Laboratory data

When CuFeS2 (I-42d, chalcopyrite, typical value for natural mineral) is measured, the density is 4.19 g/cm³.

Researchers measured W (Pm-3n, β-W (A15), X-ray density, calculated as W3W) and found that its density is 18.94 g/cm³.

Researchers measured K3PO4 (298 K) and found that its density is 2.6 g/cm³.

When Co (298 K) is measured, the density is 8.84 g/cm³.

When NiF2 (tetragonal) is measured, the density is 4.7 g/cm³.

When KAlSi3O8 (orthoclase, mineral specific gravity) is measured, the density is 2.6 g/cm³.

When CdAl2Se4 (tetragonal, chalcopyrite type) is measured, the density is 4.54 g/cm³.

Researchers measured CaMoO4 (powellite, synthetic, rare-earth doped) and found that its density is 4.34 g/cm³.

Researchers measured AgCl (cerargyrite) and found that its density is 5.5 g/cm³.

Researchers measured WB2 (hexagonal) and found that its density is 12.75 g/cm³.

Researchers measured SmSBr (P21/c, monoclinic) and found that its density is 5.35 g/cm³.

When KAlSi3O8 (amazonite (triclinic)) is measured, the density is 2.56 g/cm³.

Researchers measured Cu2GeSe3 (diamond type) and found that its density is 5.65 g/cm³.

Researchers measured MnPtF6 (R-3, powder, LiSbF6 type) and found that its density is 5.64 g/cm³.

Researchers measured Cd(NH3)4SeSO3 and found that its density is 2.37 g/cm³.

When NaAlSiO4 (high carnegieite (cubic), 1023 K) is measured, the density is 2.401 g/cm³.

Researchers measured AlSb (801 K) and found that its density is 4.228 g/cm³.

When C (Fd-3m, diamond, theoretical density of pure crystal) is measured, the density is 3.5153 g/cm³.

Researchers measured ZrSiO4 (zircon, metamict, metamict (radiation-damaged), 298 K) and found that its density is 4.598 g/cm³.

When MgAl2O4 (Fd-3m, spinel, approximate average for gem material, from specific gravity) is measured, the density is 3.6 g/cm³.

When Al (rounded value, 298 K) is measured, the density is 2.7 g/cm³.

Researchers measured BeO (α) and found that its density is 3.01 g/cm³.

Researchers measured BaCO3 (witherite, approximate) and found that its density is 4.3 g/cm³.

When Ca2ZnSi2O7 (P-421m, hardystonite) is measured, the density is 3.4 g/cm³.